composition & method & refractive index \\
\hline
KClO3 (at 589 nm, monoclinic, least principal value) & experiment & 1.4 \\
SiO2 (at 589 nm, keatite, middle principal value) & experiment & 1.5 \\
SnI4 (Pa-3, at 589 nm) & experiment & 2.1 \\
KCl (at 1550 nm) & experiment & 1.5 \\
YAlO3 (at 589.3 nm, greatest principal value) & experiment & 2 \\
BaB2O4 (at 1014 nm, β, in the basal plane) & experiment & 1.7 \\
Sr5(PO4)3Cl (at 589 nm, hexagonal, along c) & experiment & 1.7 \\
La2(CO3)3(H2O)9 (at 589 nm, lanthanite, least principal value) & experiment & 1.5 \\